Measured properties

NCl3 (148 K) by measurement -> unit cell a = 7.48 Å, b = 9.35 Å, c = 16.48 Å
UAlRu (P-62m) by measurement -> unit cell a = 6.895 Å
Ca3SiO5 (triclinic T II, pseudo-orthohexagonal axes, 953 K) by measurement -> unit cell a = 24.528 Å, b = 14.27 Å, c = 25.298 Å
CeGaO3 (perovskite, pseudocubic cell) by measurement -> unit cell a = 3.87 Å